Reported measurements

## Gd (polycrystal, 300 K)
Experimental results
bulk modulus: 41.4 GPa

## Ru (Reuss value from single-crystal elastic constants, 298 K)
Experimental results
bulk modulus: 310.6 GPa

## Cu
Experimental results
bulk modulus: 143 GPa

## Si
Experimental results
bulk modulus: 99.2 GPa

## AgBr (Fm-3m, rock salt, isothermal, 298 K)
Experimental results
bulk modulus: 37.8 GPa

## Fe3C (nonmagnetic high-pressure state, extrapolated to zero pressure, KBr pressure scale, 300 K)
Experimental results
bulk modulus: 311.1 GPa

## ZrMo2 (Fd-3m, polycrystal, C15 Laves, sample with 5% Mo, corrected for porosity)
Experimental results
bulk modulus: 200.4 GPa

## Fe3Al2Si3O12 (Ia-3d, almandite (garnet), isothermal, K' fixed at 5.45, 298 K)
Experimental results
bulk modulus: 168 GPa

## Ar (solid, isothermal, 77.7 K)
Experimental results
bulk modulus: 1.27 GPa

## MgO (Fm-3m, periclase)
Experimental results
bulk modulus: 160.3 GPa

## ZrFe2
Experimental results
bulk modulus: 148.2 GPa

## Sn (tetragonal, isothermal, converted from adiabatic, 497 K)
Experimental results
bulk modulus: 47.2 GPa